{"formula": "ThC (face-centred cubic, 298 K)", "source": "experimental", "formation enthalpy [kJ/mol]": -124}
{"formula": "TaCl3", "source": "experimental", "formation enthalpy [kJ/mol]": -540}
{"formula": "AgTlTe2 (298 K)", "source": "experimental", "formation enthalpy [kJ/mol]": -62}
{"formula": "HfC0.94 (cubic)", "source": "experimental", "formation enthalpy [kJ/mol]": -219}